BN (hexagonal) ($E_g$ = 5.96 eV) is an insulator.

Nb₃Al₂N is a metal, with no band gap.